{"formula": "CsI (at 4300 nm)", "source": "measured", "refractive index": 1.7425}
{"formula": "Ca6Si3O12(H2O)2 (at 589 nm, greatest principal value)", "source": "measured", "refractive index": 1.672}
{"formula": "MnSiF6(H2O)6 (at 589 nm, hexagonal, in the basal plane)", "source": "measured", "refractive index": 1.357}
{"formula": "K2CO3 (at 589 nm, monoclinic, single index listed)", "source": "measured", "refractive index": 1.531}